Reported measurements

When Cu0.706Zn0.294 (cartridge brass, 70/30 by weight, 300 K) is measured, the thermal conductivity is 110 W/(m K).
When Zr (298 K) is measured, the thermal conductivity is 24 W/(m K).
Researchers measured SiO2 (quartz, along c, 623 K) and found that its thermal conductivity is 4.73 W/(m K).
When TiB2 (1273 K) is measured, the thermal conductivity is 76 W/(m K).
When Ti (873 K) is measured, the thermal conductivity is 15.5 W/(m K).
When Si3N4 (ceramic, commercial roll ceramic, HC Starck N3214, 298 K) is measured, the thermal conductivity is 25 W/(m K).
Researchers measured GaSb and found that its thermal conductivity is 32 W/(m K).
When C (diamond, natural diamond) is measured, the thermal conductivity is 820 W/(m K).